Measured properties

formula, source, mean surface energy [J/m²]
Nb (2523 K), experimental, 2.1